Mn3Si (Heusler type, incommensurate spin density wave) | lab-measured | magnetic order antiferromagnetic
NdCo2Ge2 (I4/mmm, ThCr2Si2 type, collinear, low temperature) | lab-measured | magnetic order antiferromagnetic
HoCo2Ge2 (I4/mmm, CeAl2Si2 type) | lab-measured | magnetic order antiferromagnetic
Cu2MnAl (Heusler, ordered Fe3Al type) | lab-measured | magnetic order ferromagnetic
La2CuO4 (undoped insulator) | lab-measured | magnetic order antiferromagnetic
ZrZn2 (polycrystal, annealed, crystalline) | lab-measured | magnetic order ferromagnetic
Fe7Se8 (ordered NiAs type) | lab-measured | magnetic order ferrimagnetic
Tb3Fe5O12 (film, garnet) | lab-measured | magnetic order ferrimagnetic